Experimental results

## (ZrO2)0.97(Y2O3)0.03 (ceramic, tetragonal, 3Y-TZP, typical value)
Experimental results
Young's modulus: 210 GPa

## C (diamond, approximate value)
Experimental results
Young's modulus: 1100 GPa

## Si (constituent phase in melt-infiltrated SiC/SiC composite, 297 K)
Experimental results
Young's modulus: 166.3 GPa

## Al (polycrystal, annealed, commercial purity)
Experimental results
Young's modulus: 68.948 GPa

## Al2O3 (R-3c, ceramic, α, dense sintered, approximate, 298 K)
Experimental results
Young's modulus: 400 GPa

## InP (F-43m, zincblende, isotropic polycrystal average)
Experimental results
Young's modulus: 93.8 GPa

## SrF2 (Hill average of single-crystal elastic constants, 260 K)
Experimental results
Young's modulus: 89.8 GPa

## MoS2 (monolayer, approximate value, exfoliated single layer, in the basal plane, 298 K)
Experimental results
Young's modulus: 270 GPa

## K2Ti6O13 (whisker, along whisker axis)
Experimental results
Young's modulus: 274.4 GPa

## La2Zr2O7 (Fd-3m, ceramic, pyrochlore, fully dense value, 298 K)
Experimental results
Young's modulus: 238.8 GPa

## C (diamond, 298 K)
Experimental results
Young's modulus: 1039 GPa

## Hf
Experimental results
Young's modulus: 143 GPa

## TiB2 (ceramic, hot-pressed)
Experimental results
Young's modulus: 570 GPa

## Ho (hexagonal, 298 K)
Experimental results
Young's modulus: 67.1 GPa

## Fe (Im-3m, bcc)
Experimental results
Young's modulus: 192 GPa

## Al2O3 (polycrystal, continuous fiber, >99 wt% Al2O3)
Experimental results
Young's modulus: 379 GPa

## Cr2AlC (film, approximate, 1.2 um sputtered film on Inconel 718)
Experimental results
Young's modulus: 260 GPa

## ZrC
Experimental results
Young's modulus: 420 GPa

## V (bcc)
Experimental results
Young's modulus: 128 GPa

## Mo (fibre, 298 K)
Experimental results
Young's modulus: 353 GPa

## SiO2 (amorphous, vitreous, 298 K)
Experimental results
Young's modulus: 73 GPa

## Cd
Experimental results
Young's modulus: 48.94 GPa

## Zr (P63/mmc, hcp)
Experimental results
Young's modulus: 92.2 GPa

## BeO (ceramic, porosity 0 to 5%, 294 K)
Experimental results
Young's modulus: 310 GPa